Measured properties

PbO (P4/nmm, tetragonal) was studied experimentally, and its band gap equals 2.1 eV.

As measured, AlN (hexagonal, direct, extrapolated to 0 K, 0 K) is found to have a band gap of 6.2 eV.

As measured, BaSe (Fm-3m, NaCl structure, indirect, X-Gamma, 2 K) is found to have a band gap of 3.4 eV.

SrZnSnSe4 (orthorhombic) was studied experimentally, and its band gap equals 1.8 eV.

BaGa2GeSe6 (trigonal) was studied experimentally, and its band gap equals 2.2 eV.

GaAs (polycrystal, optical, 300 K) was studied experimentally, and its band gap equals 1.4 eV.

SnO2 (P42/mnm, rutile) was studied experimentally, and its band gap equals 3.6 eV.

As measured, CoAsS (cobaltite, 298 K) is found to have a band gap of 0.8 eV.

InSe (γ, direct, bulk) was studied experimentally, and its band gap equals 1.2 eV.

Mg2Sn (cubic) was studied experimentally, and its band gap equals 0.2 eV.

As measured, InP (zincblende) is found to have a band gap of 1.4 eV.

As measured, TlGaSe2 (C2/c, monoclinic, indirect) is found to have a band gap of 1.9 eV.

InSb (cubic, 300 K) was studied experimentally, and its band gap equals 0.2 eV.

CaF2 (band edge from absorption shoulder above the 11.2 eV exciton peak, VUV optical spectroscopy) was studied experimentally, and its band gap equals 11.6 eV.

As measured, ZnO (P63mc, wurtzite, direct, 4.2 K) is found to have a band gap of 3.4 eV.

ZnO was studied experimentally, and its band gap equals 3.4 eV.

As measured, Sb2Te3 (tunneling) is found to have a band gap of 0.2 eV.

CeO2 (approximate value) was studied experimentally, and its band gap equals 3.2 eV.

HfO2 (approximate) was studied experimentally, and its band gap equals 5.8 eV.

As measured, Sr2ZnGe2OS6 (tetragonal) is found to have a band gap of 3.0 eV.

As measured, BiOCl is found to have a band gap of 3.2 eV.

As measured, BN (hexagonal) is found to have a band gap of 6.0 eV.

AlSb (F-43m, zincblende, indirect, 300 K) was studied experimentally, and its band gap equals 1.6 eV.

Li2CdGeS4 was studied experimentally, and its band gap equals 3.1 eV.

ZnS (P63mc, wurtzite, 298 K) was studied experimentally, and its band gap equals 3.7 eV.

As measured, CuInSe2 (I-42d, chalcopyrite) is found to have a band gap of 1.0 eV.

As measured, Mg2Si (indirect, optical, 90 K) is found to have a band gap of 0.6 eV.

CuAlSnSe4 (tetragonal) was studied experimentally, and its band gap equals 1.9 eV.

MoSe2 (2H, indirect, bulk) was studied experimentally, and its band gap equals 1.1 eV.

As measured, CaF2 is found to have a band gap of 11.6 eV.

SnWO4 (α, approximate) was studied experimentally, and its band gap equals 1.7 eV.

Ag2Sr3Ge2S8 (cubic) was studied experimentally, and its band gap equals 2.6 eV.